The band-gap energy is 2.36 eV for Na₂ZnGe₂Se₆, 0 eV for GeNb₂, 2.58 eV for BaCdGeS₄ and 2.5 eV for Ba₃GeTeS₄.